[experimental] GdFeO3 (orthorhombic distorted perovskite, canted antiferromagnet, printed as Curie temperature): Néel temperature = 661 K
[experimental] TbPO4: Néel temperature = 2.2 K
[experimental] CeIn3 (cubic): Néel temperature = 10 K
[experimental] Na2Rb0.3Cs0.7C60 (polymer, approximate): Néel temperature = 15 K